Researchers measured MgTiO3 (trigonal, 298 K) and found that its formation enthalpy is -1570 kJ/mol.

Researchers measured Co3O4 (cubic) and found that its formation enthalpy is -892 kJ/mol.

Researchers measured SiO2 (quartz, 298 K) and found that its formation enthalpy is -910 kJ/mol.

When VCl3 (298 K) is measured, the formation enthalpy is -586 kJ/mol.

When AgBr (298 K) is measured, the formation enthalpy is -99 kJ/mol.

When CaCO3 (R-3c, calcite, assessed from phase-equilibrium data, 298 K) is measured, the formation enthalpy is -1210 kJ/mol.

Researchers measured (HBO2)3 (orthorhombic) and found that its formation enthalpy is -2370 kJ/mol.

When Sn2Sb6Se11 (298 K) is measured, the formation enthalpy is -597 kJ/mol.

When Mg3N2 (298 K) is measured, the formation enthalpy is -461 kJ/mol.

Researchers measured NiS2 and found that its formation enthalpy is -130 kJ/mol.

When Cu2Se (298 K) is measured, the formation enthalpy is -59 kJ/mol.

Researchers measured NaH (Fm-3m, rock salt, 298 K) and found that its formation enthalpy is -57 kJ/mol.

Researchers measured NaBr (298 K) and found that its formation enthalpy is -360 kJ/mol.

Researchers measured VC0.88 (298 K) and found that its formation enthalpy is -101 kJ/mol.

When K2PdCl4 (298 K) is measured, the formation enthalpy is -1080 kJ/mol.

Researchers measured NiCO3 (rhomb, 298 K) and found that its formation enthalpy is -689 kJ/mol.

Researchers measured PtBr4 (298 K) and found that its formation enthalpy is -156 kJ/mol.

Researchers measured U3O8 (298.15 K) and found that its formation enthalpy is -3570 kJ/mol.

When K2MoO4 (298 K) is measured, the formation enthalpy is -1500 kJ/mol.

When KCN is measured, the formation enthalpy is -113 kJ/mol.

When Cu2S (α, 298.15 K) is measured, the formation enthalpy is -81 kJ/mol.

When Mn2O3 (298 K) is measured, the formation enthalpy is -960 kJ/mol.

When Cu2O (298 K) is measured, the formation enthalpy is -173 kJ/mol.

Researchers measured FeF2 and found that its formation enthalpy is -686 kJ/mol.